composition & method & thermal conductivity [W/(m K)] \\
\hline
Al2O3 (average value, 293 K) & experiment & 29.249 \\
B (173 K) & experiment & 91.61 \\
Si0.8Ge0.2 (polycrystal, p-type, ball-milled nanostructured bulk, total, 1073 K) & experiment & 2.5 \\
Pt (approximate, near room temperature, 298 K) & experiment & 70 \\